Measured properties

## B12Y
Experimental results
superconducting temperature: 4.7 K

## NbGe0.159 (Pm-3n, β-W, single-phase compact)
Experimental results
superconducting temperature: 4.9 K

## YBa2Cu3O6.97 (slightly overdoped, approximate)
Experimental results
superconducting temperature: 92.5 K

## Tl2Ba2Ca0.75Y0.25Cu1.88Co0.12O8 (ceramic, Tl-2212, nominal cations)
Experimental results
superconducting temperature: 20 K

## AlSr2Ca3Cu4O11 (tetragonal, oxygen content 11+delta)
Experimental results
superconducting temperature: 110 K

## Hg (β)
Experimental results
superconducting temperature: 3.941 K

## Os
Experimental results
superconducting temperature: 0.655 K

## HgBa2Ca3Cu4O10 (nominal oxygen content)
Experimental results
superconducting temperature: 126 K

## Tl0.5Pb0.5Sr2CaCu2O7 (onset)
Experimental results
superconducting temperature: 90 K

## NbPd (P42/mnm, CrFe type (tetragonal))
Experimental results
superconducting temperature: 2 K

## Cr0.72Ir0.28
Experimental results
superconducting temperature: 0.83 K

## Nb3Sn0.35Sb0.65 (Pm-3n, Cr3Si type)
Experimental results
superconducting temperature: 10.5 K